{"formula": "TiC0.96N0.02 (Fm-3m, polycrystal, NaCl type)", "source": "measured", "unit cell": "a = 4.322 Å"}
{"formula": "Mo3Si (Pm-3n, β-W type)", "source": "measured", "unit cell": "a = 4.889 Å"}
{"formula": "Sr2(BN2)Cl (orthorhombic)", "source": "measured", "unit cell": "b = 4.168 Å"}
{"formula": "Ta3Sb (Pm-3n, A15)", "source": "measured", "unit cell": "a = 5.259 Å"}
{"formula": "AmPO4 (ThSiO4 type, monoclinic)", "source": "measured", "unit cell": "a = 6.73 Å, b = 6.93 Å, c = 6.41 Å"}
{"formula": "CdFe2O4 (Fd-3m, H1_1 (spinel type))", "source": "measured", "unit cell": "a = 8.69 Å"}
{"formula": "Sb4O4(OH)2(SO4) (klebelsbergite)", "source": "measured", "unit cell": "a = 5.766 Å, b = 11.274 Å, c = 14.887 Å"}
{"formula": "Ca (Im-3m, γ, bcc)", "source": "measured", "unit cell": "a = 4.48 Å"}